Values from experiment

Experiments find that CaMg(CO3)2 (dolomite, 298 K) has an elastic constant C13 of 57.4 GPa.
Experiment gives CaCO3 (R-3c, calcite, 298 K) an elastic constant C13 of 54.46 GPa.
Experiments find that Zn (hexagonal, 298 K) has an elastic constant C13 of 48.2 GPa.
Experiments find that CaAl2Si2O8 (anorthite, treated as monoclinic, 298 K) has an elastic constant C13 of 50 GPa.
Experiments find that ZnO (Li-doped, high resistivity, 800 C annealed) has an elastic constant C13 of 104.6 GPa.
Experiments find that AgGaS2 (I-42d, chalcopyrite) has an elastic constant C13 of 59.2 GPa.